Reported measurements

When U3O8 (298.15 K) is measured, the heat capacity is 238 J/(mol K).
When Pu is measured, the heat capacity is 31.97 J/(mol K).
When V (273 to 373 K) is measured, the heat capacity is 24.57 J/(mol K).
When Se (gray (γ), hexagonal) is measured, the heat capacity is 25.3 J/(mol K).
Researchers measured C (Fd-3m, diamond, 298 K) and found that its heat capacity is 6.48 J/(mol K).
Researchers measured Sn (white, 298 K) and found that its heat capacity is 27.112 J/(mol K).
When Mg2SiO4 (γ, 298 K) is measured, the heat capacity is 106.6 J/(mol K).
Researchers measured V (mean over the range, 273 to 373 K) and found that its heat capacity is 25.5 J/(mol K).
Researchers measured TiB2 (298.15 K) and found that its heat capacity is 44.15 J/(mol K).
When PuO2 (298.15 K) is measured, the heat capacity is 66.2 J/(mol K).
Researchers measured Nb and found that its heat capacity is 27 J/(mol K).
When LiF (298.15 K) is measured, the heat capacity is 41.815 J/(mol K).
Researchers measured MoC0.5 (300 K) and found that its heat capacity is 30.13 J/(mol K).
Researchers measured CaCO3 (R-3c, calcite, 298 K) and found that its heat capacity is 81.84 J/(mol K).
Researchers measured Y (298 K) and found that its heat capacity is 26.53 J/(mol K).
When Be (298 K) is measured, the heat capacity is 16.38 J/(mol K).